Experimental results

As measured, AgI is found to have a melting point of 829 K.

Al (>99% Al) was studied experimentally, and its melting point equals 933 K.

As measured, SbI3 is found to have a melting point of 440 K.

As measured, Lu is found to have a melting point of 1920 K.

Al23O27N5 (ceramic, cubic ALON) was studied experimentally, and its melting point equals 2440 K.

Co2Nb (Fd-3m, C15 Laves, congruent) was studied experimentally, and its melting point equals 1760 K.

As measured, BiF3 is found to have a melting point of 1030 K.

As measured, InP (F-43m, zincblende) is found to have a melting point of 1330 K.

Ne (solid) was studied experimentally, and its melting point equals 24 K.

HCl (solid) was studied experimentally, and its melting point equals 159 K.

Ta was studied experimentally, and its melting point equals 3300 K.

As measured, ZnGeP2 (I-42d, chalcopyrite) is found to have a melting point of 1300 K.

Cu3AsS4 (may be onset of peritectic decomposition) was studied experimentally, and its melting point equals 931 K.

As measured, FeCl2 is found to have a melting point of 945 K.

As measured, LiCl is found to have a melting point of 887 K.

As measured, Y2O3 (Raytran commercial grade) is found to have a melting point of 2720 K.

As measured, WCl6 is found to have a melting point of 550 K.

Cu was studied experimentally, and its melting point equals 1360 K.

MnSi1.7 was studied experimentally, and its melting point equals 1420 K.

As measured, HgI2 (I, yellow) is found to have a melting point of 530 K.

As measured, CaSiO3 (triclinic) is found to have a melting point of 1810 K.

HfO2 (cubic) was studied experimentally, and its melting point equals 3060 K.

H2O (ice, deuterated, D2O) was studied experimentally, and its melting point equals 277 K.

As measured, Y is found to have a melting point of 1800 K.

As measured, CdLi2(PO3)4 (long-chain polyphosphate) is found to have a melting point of 983 K.

N2 (solid, at 1 atm) was studied experimentally, and its melting point equals 63 K.

As measured, LaCoO3 is found to have a melting point of 2010 K.

As measured, LuF3 is found to have a melting point of 1460 K.

As measured, Rb (extrapolated to 1 bar) is found to have a melting point of 312 K.

As measured, ZrC (face-centered cubic, congruent, maximum, at about 45 at.% C) is found to have a melting point of 3690 K.

CsBr (Pm-3m) was studied experimentally, and its melting point equals 908 K.

As measured, Ti5Si3 is found to have a melting point of 2400 K.